Reported measurements

| compound | bond length [Å], measured |
|---|---|
| Sc2Fe3Si5 (P4/mnc, Sc2Fe3Si5 type, shortest Fe-Fe distance, for Fe-Fe) | 2.64 |